compound & method & density [g/cm³] \\
\hline
Si2N2O (Cmc21, sinoite) & experiment & 2.84 \\
KMnO4 (orthorhombic crystals) & experiment & 2.703 \\
K6Al4BSi6O20(OH)4Cl (P-421c, kalborsite, calculated from X-ray cell) & experiment & 2.48 \\
V2PC (P63/mmc, theoretical density from lattice parameters) & experiment & 5.38 \\
AgI (miersite, 303 K) & experiment & 5.683 \\
NbN (fcc) & experiment & 8.47 \\
Mg3N2 (Mn2O3 type) & experiment & 2.705 \\
ThSe3 (P21/m, ZrSe3 type, directly measured, not X-ray) & experiment & 6.69 \\
BaY2S4 (Pnma, CaFe2O4 type) & experiment & 4.03 \\
HSO3NH2 & experiment & 2.13 \\
FeS2 (pyrite, from specific gravity) & experiment & 5.02 \\
LiYF4 (I41/a) & experiment & 3.968 \\
Pb (polycrystal, vacuum-distilled, 293 K) & experiment & 11.342 \\
Os (hcp, marked uncertain, 298 K) & experiment & 22.57 \\
TaC (NaCl type) & experiment & 14.49 \\
MgCO3 (magnesite, specific gravity of natural mineral) & experiment & 3.1 \\
Cs2LiYCl6 (Ce-doped scintillator) & experiment & 3.31 \\
Hg16Ni6(CO3)12(OH)12(H3O)8(H2O)3 (P63, szymanskiite, calculated from unit cell) & experiment & 4.86 \\
TiO2 (P42/mnm, rutile, specific gravity) & experiment & 4.24 \\
Fe3O4 (magnetite, average for natural mineral samples) & experiment & 5.12 \\
Tl2CO3 (298 K) & experiment & 7.23 \\
Tm (hexagonal, 293 K) & experiment & 9.33 \\
YbH2 (orthorhombic) & experiment & 8.09 \\
K2PdCl4 (tetragonal) & experiment & 2.67 \\